{"formula": "C (Fd-3m, diamond)", "source": "measured", "zone-centre LO phonon [cm⁻¹]": 1332}
{"formula": "InP (cubic)", "source": "measured", "zone-centre LO phonon [cm⁻¹]": 345}
{"formula": "NaI", "source": "measured", "zone-centre LO phonon [cm⁻¹]": 181}
{"formula": "SiC (F-43m, film, 3C, strained epilayer on Si, about 1.84 GPa residual stress)", "source": "measured", "zone-centre LO phonon [cm⁻¹]": 967.2}
{"formula": "CdTe (coherent phonon under femtosecond optical excitation, rounded value)", "source": "measured", "zone-centre LO phonon [cm⁻¹]": 170}
{"formula": "ZnSe", "source": "measured", "zone-centre LO phonon [cm⁻¹]": 253}
{"formula": "CuCl (F-43m, zinc blende, 190 K)", "source": "measured", "zone-centre LO phonon [cm⁻¹]": 212}
{"formula": "NaBr", "source": "measured", "zone-centre LO phonon [cm⁻¹]": 209}
{"formula": "GaAs (77 K)", "source": "measured", "zone-centre LO phonon [cm⁻¹]": 285}
{"formula": "InN (P63mc, film, wurtzite, E1, heteroepitaxial, residual stress)", "source": "measured", "zone-centre LO phonon [cm⁻¹]": 593}
{"formula": "InAs (bulk)", "source": "measured", "zone-centre LO phonon [cm⁻¹]": 237}
{"formula": "InSb (approximate, at a few kelvin)", "source": "measured", "zone-centre LO phonon [cm⁻¹]": 194}
{"formula": "ZnS (β)", "source": "measured", "zone-centre LO phonon [cm⁻¹]": 352}
{"formula": "ZnO (P63mc, film, wurtzite, A1)", "source": "measured", "zone-centre LO phonon [cm⁻¹]": 573.62}
{"formula": "GaN (film, wurtzite, A1, Be-implanted, annealed at 600 °C, 298 K)", "source": "measured", "zone-centre LO phonon [cm⁻¹]": 736}
{"formula": "CdS0.6Se0.4 (CdS-like mode of two-mode mixed crystal)", "source": "measured", "zone-centre LO phonon [cm⁻¹]": 295}
{"formula": "ZnO (P63mc, wurtzite, E1)", "source": "measured", "zone-centre LO phonon [cm⁻¹]": 593}
{"formula": "GaAs", "source": "measured", "zone-centre LO phonon [cm⁻¹]": 292.1}
{"formula": "ZnO (P63mc, wurtzite, A1)", "source": "measured", "zone-centre LO phonon [cm⁻¹]": 574}
{"formula": "AlN (P63mc, wurtzite, E1)", "source": "measured", "zone-centre LO phonon [cm⁻¹]": 924}
{"formula": "Si", "source": "measured", "zone-centre LO phonon [cm⁻¹]": 525}
{"formula": "GaP", "source": "measured", "zone-centre LO phonon [cm⁻¹]": 401.9}
{"formula": "NaI (Fm-3m, rock-salt)", "source": "measured", "zone-centre LO phonon [cm⁻¹]": 170}
{"formula": "EuS (Fm-3m, cubic, 2 K)", "source": "measured", "zone-centre LO phonon [cm⁻¹]": 278}